composition, source, hyperfine field [kOe]
Fe2O3 (for Fe), measured, 517
"Fe2O3 (powder, α, PVA-route sample, for Fe, 298 K)", measured, 516
"Fe (polycrystal, annealed foil, 57Fe; field is negative in sign, for Fe, 298 K)", measured, 332.3
"Gd2Co17 (for Gd, 4.2 K)", measured, 70
"Fe3O4 (magnetite, tetrahedral A site, Fe3+, above Verwey transition, approximate, for Fe)", measured, 500
"EuFeO3 (for Fe, 295 K)", measured, 508
"Na2MnFeF7 (Fe site 1, for Fe, 74 K)", measured, 387
"Rh2MnGe (Fm-3m, L2_1 Heusler, dilute Ru impurity at Rh site, for Ru, 293 K)", measured, 126
"Co (hcp, domain wall center, for Co, 4.2 K)", measured, 225.7
"Fe5C2 (Fe site with middle field of three, for Fe)", measured, 184
"MnAs (for Mn, 77 K)", measured, 222.7
"Fe2.8Sn0.2O4 (powder, Sn4+ on B site, for Sn, 80 K)", measured, 232